Measured properties

- Al2O3 (sapphire, along c): linear thermal expansion coefficient (experimental) 7.7 10⁻⁶/K
- KTh2(PO4)3 (monoclinic, along c, 298 to 1173 K): linear thermal expansion coefficient (experimental) 13.3 10⁻⁶/K
- Mo2C (β, mean coefficient): linear thermal expansion coefficient (experimental) 7.8 10⁻⁶/K
- FeS2 (pyrite, 298 K): linear thermal expansion coefficient (experimental) 8.4 10⁻⁶/K
- Cd (approximate value, 298 K): linear thermal expansion coefficient (experimental) 30 10⁻⁶/K
- B4C (below 500 C): linear thermal expansion coefficient (experimental) 4.5 10⁻⁶/K
- Cd (in the basal plane, 10 K): linear thermal expansion coefficient (experimental) -1.1 10⁻⁶/K
- Pr0.5Sr0.5MnO3 (Pnma, orthorhombic perovskite, GdFeO3 type): linear thermal expansion coefficient (experimental) 12.2 10⁻⁶/K